Measured properties

[measured] FeSn1.95Sb0.05 (relative to SnO2, for Sn, 300 K): isomer shift = 2.22 mm/s
[measured] XeF4 (solid, vs xenon clathrate at 4.2 K, for Xe, 4.2 K): isomer shift = 0.4 mm/s
[measured] Fe2O3 (R-3c, hematite, against metallic Fe; weakly ferromagnetic state, for Fe, 298 K): isomer shift = 0.36 mm/s
[measured] Ba0.3Nd0.7CoO3 (pseudocubic, high-energy line, 57Co-doped sample as source, against 310 stainless steel, for Fe, 110 K): isomer shift = 0.55 mm/s
[measured] YCa2Sn2Fe3O12 (garnet, against SnO2; octahedral Sn4+, for Sn, 298 K): isomer shift = 0.07 mm/s
[measured] SnSO4 (relative to SnO2; center shift, for Sn, 77 K): isomer shift = 4 mm/s
[measured] NiCl2(H2O)6 (61Ni, relative to 15% Cr/Ni alloy, for Ni, 4.2 K): isomer shift = 0.07 mm/s
[measured] Fe0.55Mn0.365Al0.075C0.01 (polycrystal, fcc austenite, relative to alpha-Fe, mean of hyperfine field distribution, for Fe, 298 K): isomer shift = -0.15 mm/s
[measured] Fe6(OH)12CO3 (green rust one, GR1(CO3), relative to alpha-Fe; Fe(II) site D2; interlayer water omitted from formula, for Fe, 78 K): isomer shift = 1.28 mm/s
[measured] Pt (dilute 197Au impurity in the host lattice, against metallic gold, for Au): isomer shift = 1.2 mm/s
[measured] Si (vs alpha-Fe; dilute Fe impurity, interstitial Fe-B pair, highly B-doped, for Fe, 298 K): isomer shift = 0.42 mm/s
[measured] Fe0.95C0.05 (martensite, against α-Fe; Fe nearest neighbour to octahedral C, for Fe): isomer shift = -0.03 mm/s